Measured properties

compound, source, melting point [°C]
AlP (cubic), experimental, 2550
SnBr4, experimental, 25.5
CrSb, experimental, 1125
"Al6Si2O13 (mullite, orthorhombic)", experimental, 1850
RbNbOCl4, experimental, 526
SbBr3 (orthorhombic), experimental, 97
RbBeF3, experimental, 465
K6Nb44O113 (incongruent), experimental, 1279
SnO, experimental, 977
"NH3 (solid, at 45.57 mm Hg)", experimental, -77.74
MgF2, experimental, 1270
Cs2BaCl4, experimental, 588